Reported measurements

## MgSO4(H2O)5 (pentahydrite)
Experimental results
unit cell: a = 6.33 Å, b = 10.55 Å, c = 6.08 Å

## Eu4P2Se (I-43d, anti-Th3P4 type)
Experimental results
unit cell: a = 9.13 Å

## ZrV2O7 (Pa-3, ceramic, cubic, 423 K)
Experimental results
unit cell: a = 8.82 Å

## Nb3Ge0.83Si0.17 (Pm-3n, film, A15, before room-temperature aging)
Experimental results
unit cell: a = 5.13 Å

## RbTb(SO4)2(H2O)4 (powder)
Experimental results
unit cell: a = 6.5 Å, b = 18.86 Å, c = 8.66 Å

## (NH4)2S2O6
Experimental results
unit cell: a = 10.13 Å, c = 6.43 Å

## Fe2.75Si0.25O4 (Fd-3m, spinel)
Experimental results
unit cell: a = 8.35 Å

## CoAs2 (deformed marcasite, 299 K)
Experimental results
unit cell: a = 5.05 Å, b = 5.87 Å, c = 3.13 Å

## Pb4Na6(SO4)6F2 (apatite)
Experimental results
unit cell: a = 9.63 Å, c = 7.11 Å

## Ba0.9K0.1BiO3 (powder, orthorhombic perovskite, Ibmm, 300 K)
Experimental results
unit cell: a = 6.16 Å, b = 6.13 Å, c = 8.66 Å

## CsCuCl3
Experimental results
unit cell: a = 7.19 Å, c = 18.01 Å

## Li2Ga2GeS6 (orthorhombic)
Experimental results
unit cell: b = 22.73 Å

## Cr2Sn0.7S3.7 (hexagonal, approximate composition, x about 0.3 in Cr2Sn(1-x)S(4-x))
Experimental results
unit cell: a = 21.32 Å, c = 3.47 Å

## Ba3PrRu2O9 (P63/mmc, 6H perovskite)
Experimental results
unit cell: a = 5.89 Å, c = 14.61 Å

## FeSb (hexagonal)
Experimental results
unit cell: a = 4.06 Å

## Bi3(PO4)2O(OH) (petitjeanite)
Experimental results
unit cell: a = 9.8 Å, b = 7.25 Å, c = 6.87 Å

## ZnO (P63mc, film, wurtzite, as-grown sputtered film on Si, second phase present)
Experimental results
unit cell: a = 3.2 Å, c = 5.25 Å

## Nd6MnGe2S14 (hexagonal)
Experimental results
unit cell: a = 10.14 Å

## WO3 (monoclinic, low-temperature form, phase stable below about -40 C)
Experimental results
unit cell: a = 5.27 Å, b = 5.16 Å, c = 7.67 Å

## (NH4)3HP4O12(H2O)1
Experimental results
unit cell: a = 11.14 Å, b = 11.32 Å, c = 10.51 Å

## Tm2O2SO4 (powder)
Experimental results
unit cell: a = 13.13 Å, b = 4.12 Å, c = 7.96 Å

## CoZr (Pm-3m, B2)
Experimental results
unit cell: a = 3.2 Å

## Co3Sn2S2 (rhombohedral, 110 K)
Experimental results
unit cell: c = 13.14 Å

## SmFI (P4/nmm, PbFCl type)
Experimental results
unit cell: a = 4.28 Å, c = 8.6 Å